composition	magnetic order (measured)
GdBaFe2O5 (Pmma, CO2 (orthorhombic Pmma, stripe charge-ordered))	antiferromagnetic
La2NiMnO6 (B-site ordered double perovskite)	ferromagnetic